[experimental] Pd0.36Au0.42Ag0.22 (partial (direct) coefficient in ternary alloy, Ag as dependent component, for Au, 1393 K): diffusion coefficient = 1.66e-10 cm²/s